Laboratory data

formula, source, unit cell
"NaZr2(PO4)3 (R-3c, ceramic)", measured, "a = 8.806 Å, c = 22.753 Å"